Q: What bond length has been measured for Ca2(SiO3OH)(OH) (α-C2SH, average over Ca coordination polyhedra, for Ca-O)?
A: 2.438 Å.

Task: give the experimental result for CsMnCl3(H2O)2 (Pcca, orthorhombic, Cl(I) site, for Mn-Cl).
Answer: bond length 2.57 Å

Task: give the experimental result for YBa2Cu3O7 (approximate, chain Cu site, oxygen content 7-δ, for Cu-O, along c).
Answer: bond length 1.8 Å

Task: give the experimental result for MgSb2O4 (P42/mbc, shorter of two distances, for Mg-O).
Answer: bond length 2.06 Å

Task: give the experimental result for KCl (for K-Cl).
Answer: bond length 3.15 Å

Q: What bond length has been measured for TiO2 (P42/mnm, rutile, mean distance, for Ti-O)?
A: 1.96 Å.

Task: give the experimental result for MnAl6 (Cmcm, contains slight Zn, Zn0.03Mn0.96Al6, for Mn-Al).
Answer: bond length 2.435 Å

Task: give the experimental result for Ag3SbS3 (pyrargyrite, for Ag-S).
Answer: bond length 2.45 Å